Values from experiment

Q: What band gap has been measured for RbBa2SnS4Cl (monoclinic)?
A: 2.82 eV.

Task: give the experimental result for Pb0.993Eu0.007Te (interband magnetoabsorption, 1.8 K).
Answer: band gap 0.22 eV

Q: What band gap has been measured for AgI (α)?
A: 2.5 eV.

Task: give the experimental result for CdTe (cubic (-43m)).
Answer: band gap 1.56 eV

Task: give the experimental result for C (indirect, 0 K).
Answer: band gap 5.48 eV

Task: give the experimental result for PtS2 (approximate value).
Answer: band gap 1.0 eV

Task: give the experimental result for Sb2Se3 (polycrystal, indirect, stoichiometric).
Answer: band gap 1.03 eV

Q: What band gap has been measured for AgGaP2Se6 (β, trigonal)?
A: 1.91 eV.